Reported measurements

Q: What zone-centre TO phonon has been measured for LiH (7Li isotope)?
A: 588 cm⁻¹.

Task: give the experimental result for EuSe (Fm-3m, cubic, 2 K).
Answer: zone-centre TO phonon 134 cm⁻¹

Task: give the experimental result for CsCl (Pm-3m, film, CsCl structure, 90 K).
Answer: zone-centre TO phonon 105 cm⁻¹

Q: What zone-centre TO phonon has been measured for Cd0.9Zn0.1Te (main mode of mixed crystal, 293 K)?
A: 142 cm⁻¹.

Task: give the experimental result for C (Fd-3m, diamond, triply degenerate optical mode, TO = LO).
Answer: zone-centre TO phonon 1330 cm⁻¹

Task: give the experimental result for BN (zincblende).
Answer: zone-centre TO phonon 1060 cm⁻¹

Task: give the experimental result for NaCl (approximate, single infrared absorption band).
Answer: zone-centre TO phonon 164 cm⁻¹

Q: What zone-centre TO phonon has been measured for SiC (F-43m, 3C, bulk value)?
A: 796 cm⁻¹.

Task: give the experimental result for BaSe.
Answer: zone-centre TO phonon 100 cm⁻¹

Q: What zone-centre TO phonon has been measured for ZnSe (F-43m, zincblende)?
A: 203 cm⁻¹.

Task: give the experimental result for LiI (Fm-3m, film, NaCl structure, 90 K).
Answer: zone-centre TO phonon 150 cm⁻¹

Q: What zone-centre TO phonon has been measured for RbI?
A: 75 cm⁻¹.